Reported measurements

IrZn2 by measurement -> superconducting temperature 0.78 K
V3Si (Pm-3n, A15, stoichiometric, 25 at.% Si) by measurement -> superconducting temperature 17.1 K
Sr4Sc2O6Fe2P2 by measurement -> superconducting temperature 16 K
YBa2Cu3O7 (ceramic, orthorhombic) by measurement -> superconducting temperature 90 K
PtBiSe (Pa-3, C2) by measurement -> superconducting temperature 1.45 K
La1.85Ba0.15CuO4 (approximate) by measurement -> superconducting temperature 35 K
Mo0.15Tc0.85 by measurement -> superconducting temperature 14 K
Nb3Ge (Pm-3n, film, A15, highest-Tc film, residual resistivity about 45 uohm cm) by measurement -> superconducting temperature 20.5 K
SmFeAsO0.85 by measurement -> superconducting temperature 55 K
Tl1.7Ba2Ca1.06Cu2.32O8 (Tl-2212, oxygen excess of unstated delta) by measurement -> superconducting temperature 108 K
Pr1.85Ce0.15CuO4 (midpoint (inflection of penetration depth), oxygen-deficient (O4-y), broad transition) by measurement -> superconducting temperature 19 K
Si0.98B0.02 (film, boron-doped silicon, gas immersion laser doping) by measurement -> superconducting temperature 0.04 K
MgB2 (polycrystal, onset, hot isostatically pressed, fully dense) by measurement -> superconducting temperature 38.8 K
Ti0.67Zr0.33 (P63/mmc, A3) by measurement -> superconducting temperature 1.36 K
LaTl3 (Pm-3m, Cu3Au type) by measurement -> superconducting temperature 1.57 K
In0.90Tl0.10 by measurement -> superconducting temperature 3.28 K
V0.6Ti0.4 (Im-3m, bcc) by measurement -> superconducting temperature 7 K
Cu0.12Bi2Se3 (Cu-intercalated, approximate) by measurement -> superconducting temperature 3.8 K
Y0.86Ca0.14Ba2Cu3O6.775 by measurement -> superconducting temperature 80 K
ErMo6S8 (R-3, Mo6PbS8 type) by measurement -> superconducting temperature 2.2 K
YBa2Cu3O6.9 (ceramic, orthorhombic) by measurement -> superconducting temperature 92 K
Na2Ba6Si46 (Pm-3n, powder, type I clathrate, approximate; compressed powder, varies with Na/Ba content) by measurement -> superconducting temperature 4 K
Tl2Ba2CaCu2O8 (ceramic, 2212, oxygen deficient) by measurement -> superconducting temperature 117.1 K
UBe13 (cubic, approximate, bulk) by measurement -> superconducting temperature 0.9 K
Pb (zero magnetic field) by measurement -> superconducting temperature 7.175 K
La (Fm-3m, β, face-centered cubic) by measurement -> superconducting temperature 5.85 K
KHgC4 (stage-1 graphite intercalation compound) by measurement -> superconducting temperature 1.53 K
SrTiO3 (superconducting sample) by measurement -> superconducting temperature 0.43 K
Mg2In by measurement -> superconducting temperature 3.2 K
Cd (polycrystal, hexagonal) by measurement -> superconducting temperature 0.515 K
GdBa2Cu3O7 (Gd-123, highest reported, nominal oxygen content) by measurement -> superconducting temperature 94 K
NbN0.7C0.3 (Fm-3m, B1 (NaCl type), approximate maximum versus composition) by measurement -> superconducting temperature 18 K